Measured properties

compound & method & ordered moment [μB] \\
\hline
CeCu2Si2 (incommensurate spin-density wave, stoichiometric, for Ce) & experiment & 0.1 \\
TbCo3FeB (1a site, for Tb, 2 K) & experiment & 8.4 \\
NdRu2Si2 (amplitude of sine-wave modulation, below 26 K, for Nd) & experiment & 3.23 \\
Sr2IrO4 (I41/a, component along b of canted moment, not the total, for Ir, along b) & experiment & 0.049 \\
URu2Si2 (weak antiferromagnetic order, low temperature, for U) & experiment & 0.03 \\
HoGa (powder, CrB type, for Ho, along c, 22 K) & experiment & 8.2 \\
Y2Fe14B (P42/mnm, 16k2 site, for Fe, 20 K) & experiment & 2.64 \\
Fe3Si (average Fe moment, for Fe) & experiment & 1.5 \\
YBa2Cu3O6 (approximate, for Cu) & experiment & 0.5 \\
Mn3Ga (I4/mmm, D0_22, 4d site, c-axis component, for Mn, along c) & experiment & 2.08 \\
CsMnF4 (powder, for Mn) & experiment & 4.04 \\
Nd (one of two listed moments, for Nd, 4.2 K) & experiment & 1.8 \\
PuC (for Pu) & experiment & 0.8 \\
TbRhSi (Pnma, TiNiSi type, for Tb) & experiment & 8.1 \\
U0.4Y0.6Sb (ferromagnetic state, for U) & experiment & 1.57 \\
MnFeF5(H2O)2 (powder, Fe3+, for Fe, 1.5 K) & experiment & 3.43 \\